Values from experiment

compound & method & density [g/cm³] \\
\hline
FeO (wustite) & experiment & 5.7 \\
Pu (100% theoretical density) & experiment & 20 \\
LiOH (P4/nmm) & experiment & 1.5 \\
Sn (β (white)) & experiment & 7.3 \\
Na3AlF6 (cryolite, monoclinic, 298 K) & experiment & 3 \\
Hg3SO6 (P3121, schuetteite) & experiment & 8.2 \\
Co (initial density of shock-compression sample) & experiment & 8.8 \\
Sn2SBr2 (hexagonal) & experiment & 5 \\